In the laboratory, S (hexagonal) shows a unit cell of a = 10.82 Å, c = 4.28 Å.

According to lab measurements, Nb2O5 (TT, pseudo-hexagonal) has a unit cell of a = 3.607 Å.

In the laboratory, Sr1.85Mg0.1Eu0.05Si5N8 (powder) shows a unit cell of a = 5.709 Å, b = 6.804 Å, c = 9.338 Å.

According to lab measurements, CrO(OH) (R-3m, grimaldiite) has a unit cell of a = 2.973 Å, c = 13.392 Å.

In the laboratory, Ca2YRuO6 (rock-salt-ordered double perovskite) shows a unit cell of a = 5.682 Å, b = 5.751 Å, c = 8.072 Å.

In the laboratory, CuCl2 (monoclinic, 298 K) shows a unit cell of a = 6.85 Å, b = 3.3 Å.

According to lab measurements, Co (ε, hcp) has a unit cell of a = 2.507 Å, c = 4.069 Å.

In the laboratory, Be (P63/mmc, hexagonal close packing) shows a unit cell of a = 2.28 Å, c = 3.57 Å.

In the laboratory, Al1.99Cr0.01O3 (R-3c, powder, corundum, natural ruby) shows a unit cell of a = 4.754 Å, c = 12.98 Å.

In the laboratory, Fe2Al9Si4O22(OH)2 (staurolite) shows a unit cell of a = 7.87 Å, c = 5.66 Å.

According to lab measurements, K0.544Na0.285Ca0.171Al1.171Si2.829O8 (triclinic feldspar, K-exchanged natural plagioclase) has a unit cell of a = 8.397 Å, b = 12.95 Å, c = 7.185 Å.

According to lab measurements, LaCd2 (P-3m1, CdI2 type) has a unit cell of a = 5.075 Å, c = 3.458 Å.

According to lab measurements, UAl8Mn4 (I4/mmm, ThMn12 type) has a unit cell of a = 8.849 Å, c = 5.104 Å.

According to lab measurements, Cs2NaDyBr6 (Fm-3m, elpasolite (cubic K2NaAlF6 type)) has a unit cell of a = 11.314 Å.

In the laboratory, Ag2Te (I, cubic, 1098 K) shows a unit cell of a = 5.29 Å.

According to lab measurements, Zr5Ga3 (P63/mcm, Mn5Si3 type) has a unit cell of a = 8.076 Å, c = 5.742 Å.

In the laboratory, MnCr2O4 (Fd-3m, spinel) shows a unit cell of a = 8.436 Å.

In the laboratory, Pb10(GeO4)3(SO4)3F2 (hexagonal) shows a unit cell of a = 10.032 Å, c = 7.45 Å.

According to lab measurements, GdNiGa (TiNiSi type) has a unit cell of a = 6.932 Å, b = 4.32 Å, c = 7.335 Å.

In the laboratory, Ga0.40In0.6As0.85P0.15 shows a unit cell of a = 5.869 Å.

In the laboratory, BiFe0.97Zr0.03O3 (R3c, ceramic, R3c distorted perovskite, hexagonal axes, 298 K) shows a unit cell of a = 5.582 Å, c = 13.874 Å.

According to lab measurements, Ce3Al (P63/mmc, Ni3Sn type, low-temperature form) has a unit cell of a = 7.04 Å.

In the laboratory, Np (γ, bcc, phase stable 577-637 °C) shows a unit cell of a = 3.518 Å.

In the laboratory, Pb2F2O (P42/nmc) shows a unit cell of a = 8.155 Å, c = 5.722 Å.

According to lab measurements, K4Sc2(OH)2Si4O12 (orthorhombic) has a unit cell of a = 12.725 Å, b = 12.741 Å, c = 8.441 Å.

In the laboratory, Cs(IF5)3F (P-43n) shows a unit cell of a = 13.79 Å.

According to lab measurements, CsCl0.5Br0.5 (Fm-3m, Fm3m (rock-salt), 833 K) has a unit cell of a = 7.152 Å.

In the laboratory, TaC0.95 (Fm-3m, B1 (NaCl type)) shows a unit cell of a = 4.45 Å.

According to lab measurements, Gd3NiSi2 has a unit cell of a = 11.398 Å, b = 4.155 Å, c = 11.31 Å.

In the laboratory, PbNi(SeO3)2 (β, orthorhombic) shows a unit cell of a = 5.471 Å, b = 9.196 Å, c = 11.444 Å.

According to lab measurements, NiP (NiP type, annealed at 880 C, multiphase sample) has a unit cell of c = 6.896 Å.

According to lab measurements, PrInAu (P-62m, powder, Fe2P type) has a unit cell of c = 4.195 Å.